Values from experiment

Experiments find that SiO2 (amorphous, fused silica, fiber, at 1 MHz, 296 K) has a static permittivity of 3.7.
Experiment gives SrF2 (at 500 Hz to 100 GHz, 300 K) a static permittivity of 6.5.
Experiment gives C (Fd-3m, diamond, at 100 MHz, 290 to 295 K) a static permittivity of 5.5.
Experiment gives C (Fd-3m, diamond, single-crystal CVD diamond) a static permittivity of 5.7.
Experiment gives Pb0.6Ba0.4Nb2O6 (ceramic) a static permittivity of 1190.
Experiment gives Bi0.75Ba0.25Fe0.75Ti0.25O3 (ceramic, doped with 0.1 wt% MnO2) a static permittivity of 557.
Experiments find that Bi4Ti3O12 (ceramic, bismuth layer (Aurivillius), free (unclamped), approximate, 298 K) has a static permittivity of 120.
Experiments find that NaAlSiO4 (nepheline, at 50 Hz) has a static permittivity of 6.2.
Experiments find that NiI2 (along c) has a static permittivity of 6.2.
Experiment gives LiNbO3 (R3c, transducer plate, longitudinal mode, along c) a static permittivity of 29.
Experiment gives TlBr0.4I0.6 (CsCl type) a static permittivity of 32.5.
Experiments find that Ta2O5 (amorphous, film, anodic oxide on Ta) has a static permittivity of 25.
Experiment gives TeO2 (298 K) a static permittivity of 23.4.
Experiment gives LiGaO2 (for longitudinal-wave transducer element) a static permittivity of 8.5.
Experiment gives Pb0.76Ca0.24Ti0.96Co0.02W0.02O3 (ceramic) a static permittivity of 200.
Experiments find that SrLa4Ti5O17 (ceramic, at microwave frequency, sintered at 1500 C, not corrected for porosity) has a static permittivity of 60.8.